Reported measurements

composition & method & Curie temperature [K] \\
\hline
PrBaCo2O6 (ordered perovskite) & experiment & 210 \\
La0.5Ca0.45Na0.05MnO3 (Pnma, powder, orthorhombic perovskite, Pbnm) & experiment & 270 \\
La(Fe0.854Si0.146)13 & experiment & 219 \\
Ho (lower transition, antiferromagnetic above) & experiment & 20 \\
YCo4B (P6/mmm, CeCo4B type) & experiment & 375 \\
CoCr2O4 (spinel) & experiment & 95 \\
UCoGe & experiment & 2.5 \\
Y2Co17 & experiment & 1189 \\
ErAl2 & experiment & 14 \\
Y3Fe5O12 (cubic) & experiment & 560 \\
FePt & experiment & 750 \\
Fe1.84Ni0.16P & experiment & 342 \\